Researchers measured Rb2SeCl6 (cubic, for Se-Cl) and found that its bond length is 2.39 Å.

Researchers measured GeO2 (P42/mnm, rutile, mean over the octahedron, for Ge-O) and found that its bond length is 1.884 Å.

Researchers measured Hf(Si0.5As0.5)As (ZrSiS type, within square net of disordered Si/As sites, for Si-As) and found that its bond length is 2.5746 Å.

When Ca(AuF6)2 (P-4, powder, for Au-F) is measured, the bond length is 1.86 Å.

Researchers measured CdTe (deduced from lattice constant, for Cd-Te) and found that its bond length is 2.806 Å.

When Mn3SnC (cubic, longer bonds, 0.67 of distribution, for Mn-Sn, 298 K) is measured, the bond length is 2.874 Å.

Researchers measured CoF2 (P42/mnm, rutile, two axial bonds of octahedron, for Co-F) and found that its bond length is 2.027 Å.

When Gd (P63/mmc, hcp, for Gd-Gd, 298 K) is measured, the bond length is 3.58 Å.

Researchers measured BaSe2 (C2/c, ThC2 type, for Se-Se) and found that its bond length is 2.4 Å.

When ZrSiO4 (zircon, shorter of two Zr-O distances, for Zr-O) is measured, the bond length is 2.131 Å.

When CsCuCl3 (α, shorter of two Cu-Cl distances, dynamically averaged, above 423 K, for Cu-Cl) is measured, the bond length is 2.39 Å.

Researchers measured Fe2SiO4 (mean Si-O distance in the silicate tetrahedra, for Si-O) and found that its bond length is 1.638 Å.

Researchers measured Tl2O3 (Mn2O3 type, mean M-O distance, six-coordinate metal, for Tl-O) and found that its bond length is 2.27 Å.

When Th2S5 (Pbcn, orthorhombic, S-S pair of polysulfide group, for S-S) is measured, the bond length is 2.117 Å.

Researchers measured Mg2Al4Si5O18 (Cccm, cordierite, mean over T1-1 tetrahedral site, for Al-O) and found that its bond length is 1.758 Å.

Researchers measured PbFe0.6W0.3Ti0.1O3 (ceramic, local tetragonal model, 2 short W-O bonds, for W-O, 297 K) and found that its bond length is 1.77 Å.

Researchers measured Cr (α, for Cr-Cr, 293 K) and found that its bond length is 2.498 Å.

When NiP3 (Im-3, skutterudite, shorter side of pnicogen rectangle, for P-P) is measured, the bond length is 2.216 Å.

When Mg2SiO4 (Pnma, forsterite, mean over SiO4 tetrahedron, for Si-O, 298 K) is measured, the bond length is 1.634 Å.

When CsCoF3 (mean, 12-coordinated Cs site II, for Cs-F) is measured, the bond length is 3.17 Å.

Researchers measured Fe3(SO4)4(H2O)14 (P-1, roemerite, S(2)-O(8), for S-O) and found that its bond length is 1.467 Å.

When P3N3F6 (Pnma, cyclic trimer, orthorhombic, average, molecular crystal, for P-N) is measured, the bond length is 1.57 Å.

When Y2O3 (cubic, Y on C2 site, shortest of three distances, for Y-O) is measured, the bond length is 2.249 Å.

When La0.5Ca0.5Mn0.85Cu0.15O3 (Pnma, powder, orthorhombic perovskite, mean of six octahedral bonds, nominal composition, for Mn-O, 300 K) is measured, the bond length is 1.9528 Å.